[experimental] Mo2C (hexagonal): microindentation hardness = 1480 kgf/mm²
[experimental] Pd0.122Co0.878 (film, electrodeposited from pyrophosphate bath): microindentation hardness = 490 kgf/mm²